Experiment gives Eu2GeS4 (monoclinic, calculated from X-ray cell) a density of 4.89 g/cm³.
Experiments find that LuB12 (Fm-3m, UB12 type) has a density of 4.867 g/cm³.
Experiment gives UAl2 (Fd-3m, MgCu2 type) a density of 8.28 g/cm³.
Experiment gives LaB6 a density of 4.6 g/cm³.
Experiments find that LaGa0.68Sn0.31Sb2 (LaSn0.75Sb2 type, orthorhombic, X-ray density) has a density of 6.957 g/cm³.
Experiments find that Cu5LuSe4 (hexagonal, Cu5RTe4 type) has a density of 6.7 g/cm³.
Experiments find that Na4XeO6(H2O)6 (Pbca, X-ray density) has a density of 2.59 g/cm³.
Experiment gives (NH4)3Cr(OH)6Mo6O18(H2O)7 (P-1) a density of 2.866 g/cm³.
Experiments find that Ag (initial density of shock-wave samples) has a density of 10.49 g/cm³.
Experiments find that H2Mn5(PO4)4(H2O)4 (hureaulite, specific gravity of natural mineral, some Fe for Mn) has a density of 3.2 g/cm³.
Experiments find that Sr(Fe0.5Nb0.5)O3 (perovskite-type) has a density of 5.571 g/cm³.
Experiment gives FeCO3 (R-3c, calcite type) a density of 3.97 g/cm³.